Reported measurements

Experiments find that Ag4TeS (cervelleite, 10 g load) has a Vickers hardness of 26 kgf/mm².
Experiment gives Mo2C a Vickers hardness of 1550 kgf/mm².
Experiments find that NbC (50 g load) has a Vickers hardness of 2400 kgf/mm².
Experiment gives Au (film, electrodeposited) a Vickers hardness of 150 kgf/mm².
Experiments find that CrN (film, industrial PVD coating) has a Vickers hardness of 2100 kgf/mm².
Experiment gives Cu (HV0.1 (0.1 kgf load)) a Vickers hardness of 42 kgf/mm².
Experiment gives NaBrO3 a Vickers hardness of 136 kgf/mm².
Experiments find that C (film, diamond, CVD coating, load 0.05 kgf, mean of reported values) has a Vickers hardness of 10000 kgf/mm².
Experiment gives Fe0.737Si0.166Al0.097 ((110) face) a Vickers hardness of 480 kgf/mm².
Experiments find that KH2PO4 (mean value) has a Vickers hardness of 150 kgf/mm².
Experiment gives Cu1.99Cd0.37Zn0.33Fe0.29Mn0.01SnS4 (I-42m, cernyite, 50 g load, natural mineral) a Vickers hardness of 210 kgf/mm².
Experiment gives Cr2B (Fddd, Mg2Cu type) a Vickers hardness of 1350 kgf/mm².
Experiment gives Nb2C a Vickers hardness of 2123 kgf/mm².
Experiments find that FeO (wüstite, inclusion in steel) has a Vickers hardness of 430 kgf/mm².
Experiment gives ZrC (microhardness, 50 g load) a Vickers hardness of 2600 kgf/mm².
Experiments find that SiC (ceramic, α, 2 kgf load) has a Vickers hardness of 2642 kgf/mm².
Experiment gives Si3N4 (ceramic, pressure-sintered engineering ceramic with sintering aids) a Vickers hardness of 1600 kgf/mm².
Experiments find that Mg (polycrystal, microhardness, 99.5% purity, sintered and extruded at 200 C) has a Vickers hardness of 37.9 kgf/mm².
Experiment gives VC (HV1, mean value) a Vickers hardness of 2800 kgf/mm².
Experiment gives UO2 (uraninite) a Vickers hardness of 808 kgf/mm².
Experiments find that B4C (microhardness, load-dependent, approximate guide value) has a Vickers hardness of 4000 kgf/mm².
Experiment gives Ti0.493Ni0.507 (polycrystal, B2, reference heat treatment, undeformed, minor Ti2Ni present, 298 K) a Vickers hardness of 242 kgf/mm².
Experiment gives Cu2FeSnS4 (stannite, natural mineral, mean of reported values) a Vickers hardness of 216 kgf/mm².
Experiments find that CrB2 (approximate, bulk or coating) has a Vickers hardness of 1800 kgf/mm².
Experiment gives NbC (face-centred cubic) a Vickers hardness of 1961 kgf/mm².
Experiment gives HfO2 (monoclinic, diamond pyramid, 2 kg load) a Vickers hardness of 1050 kgf/mm².
Experiments find that Cu (polycrystal, annealed wrought high-purity copper, typical value) has a Vickers hardness of 45 kgf/mm².
Experiments find that LaB6 (cubic) has a Vickers hardness of 2770 kgf/mm².
Experiments find that Ta (polycrystal, annealed, electron-beam melted) has a Vickers hardness of 110 kgf/mm².
Experiments find that TaC (Fm-3m, fcc B1, VHN50) has a Vickers hardness of 2400 kgf/mm².
Experiment gives Ti (commercial purity, HV 30) a Vickers hardness of 120 kgf/mm².
Experiment gives TiN (Fm-3m, rock salt) a Vickers hardness of 1900 kgf/mm².